## Ge (Fd-3m, diamond cubic, 300 K)
Measured results
heat capacity: 23 J/(mol K)

## SiO2 (low quartz (α), 298 K)
Measured results
heat capacity: 45 J/(mol K)

## BeO (ceramic)
Measured results
heat capacity: 26 J/(mol K)

## Fe (288 K)
Measured results
heat capacity: 26 J/(mol K)